Measured properties

| formula | unit cell, experimental |
|---|---|
| Bi7Ti4NbO21 (mixed-layer Bi4Ti3O12/Bi3TiNbO9) | a = 5.45 Å, b = 5.42 Å, c = 58.1 Å |
| Ca10(PO4)6(OH)2 (apatite) | a = 9.423 Å, c = 6.875 Å |